Values from experiment

Measurements on Tm (P63/mmc, hcp, polycrystal or directional average) yield a Curie-Weiss temperature of 2.3 K.
Measurements on DyFeSi (P4/nmm, PbFCl type) yield a Curie-Weiss temperature of 75 K.